Reported measurements

When PbMoO4 (wulfenite, specific gravity of mineral) is measured, the density is 6.8 g/cm³.